formula & method & formation enthalpy [kJ/mol] \\
\hline
Ti3O5 (298 K) & experiment & -2443 \\
Mg5Si2O8(OH)2 (chondrodite, 298 K) & experiment & -5206 \\
Fe4N (roaldite, 298.15 K) & experiment & -11.1 \\
AlN (298.15 K) & experiment & -318 \\
Ca2Fe4Al2Si7O22(OH)2 (C2/m, Fe-hornblende, 298 K) & experiment & -11000 \\
LiAlO2 (298 K) & experiment & -1189.6 \\
Cu3BiS3 (298 K) & experiment & -209.9 \\
NaHg2 & experiment & -75 \\